| formula | unit cell, experimental |
|---|---|
| Nd3Si3Al3O12N2 (P321, powder, U-phase, nominal composition, slightly variable) | a = 7.971 Å, c = 4.872 Å |
| Ir3Si5 (monoclinic) | a = 6.406 Å, b = 14.162 Å, c = 11.553 Å |
| FeBr3 (α-TiCl3 type) | a = 6.42 Å, c = 18.4 Å |
| Sc (P63/mmc, alpha, hcp, 298 K) | a = 3.308 Å, c = 5.268 Å |
| Cu3Al (cubic, CaF2-related) | a = 5.84 Å |
| Dy6Co7Ga21 (Ho6Co7Ga21 type) | a = 16.71 Å, c = 4.144 Å |
| GeSe (orthorhombic, GeS type) | a = 4.383 Å, b = 3.832 Å, c = 10.821 Å |
| EuCrO3 (perovskite) | a = 3.803 Å |
| AgNbO3 (perovskite) | a = 7.888 Å, b = 15.66 Å, c = 7.888 Å |
| Ca2Al2SiO7(H2O)8 (strätlingite, synthetic) | a = 5.747 Å, c = 37.64 Å |
| Ni3Al (melt-spun ribbon, boron-free, approximate value) | a = 3.57 Å |
| MgCuBi (cubic, CaF2-related) | a = 6.26 Å |